PbI2 (film, polycrystalline) by measurement -> band gap 2.3 eV